Task: give the experimental result for Si3N4 (HV 1 (1 kgf load)).
Answer: Vickers hardness 1800 kgf/mm²

Task: give the experimental result for Al2O3 (ceramic, 0.5 kg load, 298 K).
Answer: Vickers hardness 1600 kgf/mm²

Task: give the experimental result for HfB2 (film, boride layer grown by boriding the metal).
Answer: Vickers hardness 2900 kgf/mm²

Q: What Vickers hardness has been measured for SiC (ceramic, hot pressed, manufacturer's value)?
A: 2300 kgf/mm².

Q: What Vickers hardness has been measured for SiO2 (amorphous)?
A: 710 kgf/mm².

Q: What Vickers hardness has been measured for NiAl (film, vacuum plasma sprayed deposit, annealed 12 h at 1100 C, near-stoichiometric)?
A: 310 kgf/mm².

Q: What Vickers hardness has been measured for NbSi2 (hexagonal, microhardness, 50 g load)?
A: 1050 kgf/mm².

Q: What Vickers hardness has been measured for Ca0.75Fe4Sb12 (Im-3, polycrystal, filled skutterudite, 94.9% dense, ball milled and hot pressed, 298 K)?
A: 467 kgf/mm².

Task: give the experimental result for MnO (873 K).
Answer: Vickers hardness 60 kgf/mm²

Task: give the experimental result for Ag3SbS3 (pyrargyrite, natural mineral, mean of reported values).
Answer: Vickers hardness 100 kgf/mm²

Task: give the experimental result for W (polycrystal, spark plasma sintered, 93.49% dense, grain size 2-5 um, 298 K).
Answer: Vickers hardness 446 kgf/mm²

Task: give the experimental result for CuMn6SiO12 (I41/acd, abswurmbachite, 25 g load).
Answer: Vickers hardness 920 kgf/mm²

Q: What Vickers hardness has been measured for WC (HV10, 10 kgf load)?
A: 1800 kgf/mm².

Q: What Vickers hardness has been measured for Si (43 g load, grains in multiphase alloy)?
A: 950 kgf/mm².

Task: give the experimental result for Ti (polycrystal, high-voltage e-beam melted ingot; 300 ppm O, 12 ppm H, 210 ppm C).
Answer: Vickers hardness 167 kgf/mm²

Q: What Vickers hardness has been measured for WC (P-6m2, (0001) face, α-WC, 100 g load)?
A: 1950 kgf/mm².

Q: What Vickers hardness has been measured for Pt0.823Ru0.177 (annealed)?
A: 200 kgf/mm².

Q: What Vickers hardness has been measured for Nb2C (Fe2N type)?
A: 2120 kgf/mm².

Q: What Vickers hardness has been measured for V (polycrystal, calcium-reduced, recrystallised, 99.8% pure, interstitial impurities)?
A: 80 kgf/mm².

Q: What Vickers hardness has been measured for CoCrFeNiAl0.3 (polycrystal, fcc, as-cast base metal before friction stir welding)?
A: 180 kgf/mm².

Q: What Vickers hardness has been measured for Mg12Nd (second-phase crystals in Mg alloy, 293 K)?
A: 186 kgf/mm².

Task: give the experimental result for TiC (film, deposited by hollow cathode evaporation).
Answer: Vickers hardness 3400 kgf/mm²

Task: give the experimental result for V (polycrystal, 99.95% pure, iodide, recrystallized).
Answer: Vickers hardness 55 kgf/mm²

Q: What Vickers hardness has been measured for NbC (fcc, 50 g load)?
A: 2060 kgf/mm².